Experimental results

Measurements on NaAl(SiO3)2 (at 589 nm, jadeite, least principal value) yield a refractive index of 1.666. Measurements on NH4Nd(SO4)2(H2O)4 (n_y of biaxial crystal) yield a refractive index of 1.545. Measurements on GaAs (at 546.1 nm) yield a refractive index of 4.04. Measurements on NaNO2 (at 589 nm, least principal value) yield a refractive index of 1.355. Measurements on ZnS (P63mc, at 589 nm, wurtzite, 293 K) yield a refractive index of 2.356. By experiment, one obtains for Sc(NO3)3(H2O)4 (at 589 nm, least principal value) a refractive index of 1.438. By experiment, one obtains for NH4Nd(SO4)2(H2O)4 (P21/c, at 589.3 nm, greatest principal value) a refractive index of 1.549. By experiment, one obtains for CaWO4 (I41/a, at 589 nm, scheelite, mean of the principal indices) a refractive index of 1.93. By experiment, one obtains for Ta2O5 (film, at 1000 nm) a refractive index of 2.09. Measurements on CaMg0.908Ti0.092Al0.184Si1.816O6 (at 589 nm, clinopyroxene, least principal value) yield a refractive index of 1.683. By experiment, one obtains for Mn3Al2Si3O12 (at 589 nm, spessartite) a refractive index of 1.8. By experiment, one obtains for CdS (Ag-activated) a refractive index of 2.5. Measurements on ZrSiO4 (at 589 nm, zircon) yield a refractive index of 1.925. Measurements on ZnS (cubic, wavelength not clearly stated) yield a refractive index of 2.368. Measurements on Al2O3 (film, approximate, passivation film) yield a refractive index of 1.64. Measurements on LiNbO3 (at 529.1 nm, trigonal, in the basal plane) yield a refractive index of 2.3241. Measurements on ZnS (at 632 nm, hexagonal, 298 K) yield a refractive index of 2.4. Measurements on K2Mg(SO4)2(H2O)6 (at 589 nm, schoenite, least principal value) yield a refractive index of 1.461. Measurements on CuSeO4(H2O)5 (at 589 nm, greatest principal value) yield a refractive index of 1.622. By experiment, one obtains for Ti (at 589 nm, 300 K) a refractive index of 2.01. By experiment, one obtains for Zn2SiO4 (R-3, at 589 nm, willemite, least principal value) a refractive index of 1.694. By experiment, one obtains for Y3Al5O12 (Ia-3d, at 1064 nm, garnet, Nd-doped) a refractive index of 1.823. By experiment, one obtains for AsS (at 740 nm, realgar, greatest principal value, 298 K) a refractive index of 2.578. By experiment, one obtains for SrHAsO4 (at 589 nm, least principal value) a refractive index of 1.65.